Values from experiment

Q: What activation energy of diffusion has been measured for Ce0.6Y0.4O1.8 (Fm-3m, fluorite, for O)?
A: 89 kJ/mol.

Q: What activation energy of diffusion has been measured for Fe (for W, 973 to 1173 K)?
A: 265.9 kJ/mol.